Reported measurements

Ar (solid, low-temperature limit) by measurement -> Debye temperature 94 K